{"formula": "NiSO4(H2O)7 (P212121, at 589 nm, morenosite, middle principal value)", "source": "lab-measured", "refractive index": 1.49}
{"formula": "SiO2 (at 589 nm, α quartz, along c)", "source": "lab-measured", "refractive index": 1.5533}
{"formula": "TiO2 (film, evaporated in oxygen)", "source": "lab-measured", "refractive index": 2.3}
{"formula": "AlO(OH) (at 589 nm, V, greatest principal value)", "source": "lab-measured", "refractive index": 1.655}
{"formula": "Al2SiO5 (andalusite)", "source": "lab-measured", "refractive index": 1.639}
{"formula": "CsBr (at 10000 nm, 298 K)", "source": "lab-measured", "refractive index": 1.662}
{"formula": "BaB2O4 (at 1064 nm, along c)", "source": "lab-measured", "refractive index": 1.5422}
{"formula": "CaAl12O19 (at 589 nm, β-alumina, least principal value)", "source": "lab-measured", "refractive index": 1.75}
{"formula": "ZnS (polycrystal, at 5000 nm, CVD, 298 K)", "source": "lab-measured", "refractive index": 2.2461}
{"formula": "Rb2Ni(SO4)2(H2O)6 (at 589 nm, Tutton's salt, least principal value)", "source": "lab-measured", "refractive index": 1.4895}
{"formula": "Ta2O5 (alpha, wavelength not clearly stated, greatest principal value)", "source": "lab-measured", "refractive index": 2.325}
{"formula": "TiO2 (I41/amd, at 607 nm, anatase, in the basal plane, 298 K)", "source": "lab-measured", "refractive index": 2.5498}
{"formula": "MgSO4(H2O)6 (at 589 nm, hexahydrite)", "source": "lab-measured", "refractive index": 1.453}
{"formula": "CaMgSiO4 (Pnma, at 589 nm, monticellite, synthetic, greatest principal value)", "source": "lab-measured", "refractive index": 1.653}
{"formula": "MgAl2O4 (at 1529.58 nm, spinel)", "source": "lab-measured", "refractive index": 1.6947}
{"formula": "KCa4FSi8O20(H2O)8 (apophyllite, Li light, optically negative sample, in the basal plane)", "source": "lab-measured", "refractive index": 1.5415}